Task: give the experimental result for In2Te3 (α, indirect forbidden, optical, 300 K).
Answer: band gap 0.85 eV

Q: What band gap has been measured for Cs4C60?
A: 0.6 eV.

Task: give the experimental result for GaAs (direct, 300 K).
Answer: band gap 1.41 eV

Task: give the experimental result for InSb (direct).
Answer: band gap 0.23 eV